[experimental] W (isotropic average from single-crystal elastic constants, 300 K): transverse speed of sound = 2.884 km/s
[experimental] CaO (Fm-3m, polycrystal, rock salt): transverse speed of sound = 4.93 km/s
[experimental] BaTiO3: transverse speed of sound = 2.9 km/s
[experimental] Cu0.71Zn0.29 (298 K): transverse speed of sound = 2.11 km/s
[experimental] Mg2SiO4 (forsterite, displacement along [001], along [010]): transverse speed of sound = 4.569 km/s
[experimental] RbCdF3 (Pm-3m, cubic perovskite, Hill average of single-crystal elastic constants, 298 K): transverse speed of sound = 2.274 km/s
[experimental] Mg (P63/mmc, polycrystal, hcp, drawn and annealed): transverse speed of sound = 3.05 km/s
[experimental] Ne (polycrystal, solid): transverse speed of sound = 0.633 km/s
[experimental] KCl (lightly Li-doped): transverse speed of sound = 2.4 km/s
[experimental] MgAl5.2O8.8 (Fd-3m, spinel, isotropic average from single-crystal data, 298 K): transverse speed of sound = 5.645 km/s
[experimental] Na0.47Ca0.53Al1.53Si2.47O8 (plagioclase, displacement along [001], along [110]): transverse speed of sound = 2.95 km/s
[experimental] Mg2SiO4 (isotropic average, from elastic constants, 1200 K): transverse speed of sound = 4.69 km/s
[experimental] Tb: transverse speed of sound = 1.69 km/s
[experimental] Fe3Al2(SiO4)3 (Ia-3d, almandine garnet): transverse speed of sound = 4.77 km/s
[experimental] CaMg(CO3)2 (dolomite, isotropic polycrystalline average): transverse speed of sound = 3.96 km/s
[experimental] CuCl (F-43m, zincblende, Hill average from single-crystal stiffnesses): transverse speed of sound = 1.456 km/s